{"formula": "TmRh3B2 (ErIr3B2 type)", "source": "measured", "monoclinic angle β [°]": 90.8}
{"formula": "CsH2PO4 (monoclinic, paraelectric, non-primitive B2_1/m setting, doubled cell, 298 K)", "source": "measured", "monoclinic angle β [°]": 90.22}
{"formula": "Zn2P4O12 (Cu2P4O12 type cyclotetraphosphate)", "source": "measured", "monoclinic angle β [°]": 118.81}
{"formula": "K2MnF5(H2O) (298 K)", "source": "measured", "monoclinic angle β [°]": 96.5}
{"formula": "Pb6In10S21 (monoclinic)", "source": "measured", "monoclinic angle β [°]": 95.9}
{"formula": "Li4GeO4 (monoclinic, alternative monoclinic cell to orthorhombic Bmmb, Z = 2)", "source": "measured", "monoclinic angle β [°]": 93}
{"formula": "NdP5O14", "source": "measured", "monoclinic angle β [°]": 90.5}
{"formula": "KBiGeS4 (monoclinic)", "source": "measured", "monoclinic angle β [°]": 108.46}
{"formula": "ThSiO4 (huttonite)", "source": "measured", "monoclinic angle β [°]": 104.55}
{"formula": "Li4ZnTeO6 (monoclinic)", "source": "measured", "monoclinic angle β [°]": 110.87}
{"formula": "Se (γ-Se8 (monoclinic), P21/c setting, 293 K)", "source": "measured", "monoclinic angle β [°]": 93.61}
{"formula": "Mg2Al2Si8O20(OH)2(H2O)8 (powder, palygorskite, monoclinic)", "source": "measured", "monoclinic angle β [°]": 107.56}
{"formula": "Mg2B2O5 (suanite, natural mineral, trace Mn)", "source": "measured", "monoclinic angle β [°]": 104.45}
{"formula": "Ca10(PO4)6Cl2 (monoclinic chlorapatite, P21/a setting)", "source": "measured", "monoclinic angle β [°]": 120}
{"formula": "TiO2 (TiO2(B))", "source": "measured", "monoclinic angle β [°]": 107.05}
{"formula": "AlPO4(H2O)2 (metavariscite, P21/n setting)", "source": "measured", "monoclinic angle β [°]": 90.35}
{"formula": "K4P2O7(H2O)3", "source": "measured", "monoclinic angle β [°]": 108.1}
{"formula": "BiMnO3 (ceramic, monoclinic perovskite)", "source": "measured", "monoclinic angle β [°]": 110.6}
{"formula": "Na2CoCrF7 (monoclinic weberite type (Z = 16), 298 K)", "source": "measured", "monoclinic angle β [°]": 99.67}
{"formula": "Ca2V(PO4)(P2O7)", "source": "measured", "monoclinic angle β [°]": 99.26}
{"formula": "Cs4Re6S13.5 (P21/n setting)", "source": "measured", "monoclinic angle β [°]": 100.71}
{"formula": "Mg2NiH4 (powder, monoclinic)", "source": "measured", "monoclinic angle β [°]": 113.62}
{"formula": "Se (monoclinic)", "source": "measured", "monoclinic angle β [°]": 90.8}
{"formula": "(NH4)4CeF8", "source": "measured", "monoclinic angle β [°]": 121.3}
{"formula": "Cu2S (chalcocite)", "source": "measured", "monoclinic angle β [°]": 116.35}
{"formula": "Mn(TaO3)2 (monoclinic)", "source": "measured", "monoclinic angle β [°]": 90.97}
{"formula": "Al3(UO2)(PO4)3(OH)2(H2O)13 (moreauite)", "source": "measured", "monoclinic angle β [°]": 92}
{"formula": "CaAl2Si4O12(H2O)4 (laumontite)", "source": "measured", "monoclinic angle β [°]": 112.01}
{"formula": "Na2AmO3 (monoclinic)", "source": "measured", "monoclinic angle β [°]": 100.12}
{"formula": "CaHPO4(H2O)2 (monoclinic)", "source": "measured", "monoclinic angle β [°]": 116.42}
{"formula": "Na4MgSi2Se6 (monoclinic)", "source": "measured", "monoclinic angle β [°]": 106.73}
{"formula": "MnSeO3(H2O)2 (monoclinic)", "source": "measured", "monoclinic angle β [°]": 76}